{"formula": "Al2O3", "source": "experimental", "melting point [°C]": 2037}
{"formula": "RbCl", "source": "experimental", "melting point [°C]": 716}
{"formula": "U0.569Zr0.431Al2 (Fd-3m, MgCu2 type (C15), solidus)", "source": "experimental", "melting point [°C]": 1480}
{"formula": "K2SnAs2S6", "source": "experimental", "melting point [°C]": 490}
{"formula": "Tl2Se3 (incongruent)", "source": "experimental", "melting point [°C]": 274}
{"formula": "Ba", "source": "experimental", "melting point [°C]": 714}
{"formula": "AsCl5 (melts with partial decomposition)", "source": "experimental", "melting point [°C]": -50}
{"formula": "TlF (orthorhombic)", "source": "experimental", "melting point [°C]": 326}
{"formula": "Pm2O3", "source": "experimental", "melting point [°C]": 2350}
{"formula": "LiNO3", "source": "experimental", "melting point [°C]": 252}
{"formula": "TlP3", "source": "experimental", "melting point [°C]": 418}
{"formula": "K", "source": "experimental", "melting point [°C]": 63.5}
{"formula": "Eu2O3", "source": "experimental", "melting point [°C]": 2291}
{"formula": "Ar (solid)", "source": "experimental", "melting point [°C]": -189.36}
{"formula": "Mg (P63/mmc, hcp (A3))", "source": "experimental", "melting point [°C]": 649.5}
{"formula": "Pt0.887Cu0.113 (composition converted from 96/4 mass percent)", "source": "experimental", "melting point [°C]": 1730}